Reported measurements

By experiment, one obtains for (NH4)3CrF6 (J2_1 or related cubic structure) a unit cell of a = 9.03 Å.
By experiment, one obtains for HfS2 (P-3m1, CdI2 type) a unit cell of a = 3.632 Å.
By experiment, one obtains for Cu2ZnSnS4 (I-4, powder, kesterite, stoichiometric, cooled at 1 K/h) a unit cell of a = 5.419 Å, c = 10.854 Å.
Measurements on Na (temperature not stated; used for T = 0 calculation) yield a unit cell of a = 4.225 Å.